Values from experiment

Ta (2800 K) by measurement -> resistivity 102.9 μΩ cm
LaO (Fm-3m, NaCl type, 300 K) by measurement -> resistivity 270 μΩ cm